NiCr2O4 (for Cr) was studied experimentally, and its activation energy of diffusion equals 318 kJ/mol. As measured, Ca2Al2SiO7 (gehlenite, tracer, in CO2, for O, along a, 1273 to 1573 K) is found to have an activation energy of diffusion of 300 kJ/mol. Fe0.9847Cr0.0153 (polycrystal, α, paramagnetic, for Fe) was studied experimentally, and its activation energy of diffusion equals 252 kJ/mol. As measured, Sn (β, for Sn, in the basal plane, 430 to 500 K) is found to have an activation energy of diffusion of 110 kJ/mol. As measured, Hf (P63/mmc, α (hcp), for C) is found to have an activation energy of diffusion of 310 kJ/mol. As measured, Co (polycrystal, paramagnetic region, for Co, 1465 to 1570 K) is found to have an activation energy of diffusion of 260 kJ/mol. As measured, Ba0.5Sr0.5Co0.8Fe0.2O3 (chemical diffusion coefficient, pO2 0.21 atm, oxygen-deficient, for O) is found to have an activation energy of diffusion of 60 kJ/mol. Cu (for Fe, 1005 to 1297 K) was studied experimentally, and its activation energy of diffusion equals 216 kJ/mol.